In the laboratory, Pd79Fe1Si20 (amorphous, relative to alpha-Fe, for Fe) shows an isomer shift of 0.12 mm/s.
In the laboratory, CuFeS2 (I-42d, chalcopyrite, relative to metallic iron, for Fe, 300 K) shows an isomer shift of 0.2 mm/s.
According to lab measurements, Zn0.7Mg0.15Fe0.15Al2O4 (spinel, centre shift vs Fe, tetrahedral Fe2+, 76% component, for Fe, 298 K) has an isomer shift of 0.92 mm/s.
According to lab measurements, ZnS (P63mc, wurtzite, relative to stainless steel; Fe2+ impurity in ZnS, for Fe, 300 K) has an isomer shift of 0.78 mm/s.